Laboratory data

compound & method & resistivity [μΩ cm] \\
\hline
Co82Zr6Mo12 (film, 500 Å thick) & experiment & 140 \\
Hf (hexagonal, 300 K) & experiment & 32.1 \\
Li (350 K) & experiment & 11.45 \\
Al (99% Al, 291 K) & experiment & 3.21 \\